Experimental results

Task: give the experimental result for CdI2 (P-3m1, CdI2 type).
Answer: melting point 388 °C

Q: What melting point has been measured for SiH4?
A: -185 °C.

Task: give the experimental result for Mo5Si3 (D8m).
Answer: melting point 2160 °C

Q: What melting point has been measured for Li2ZrCl6 (above 1 atm decomposition temperature)?
A: 535 °C.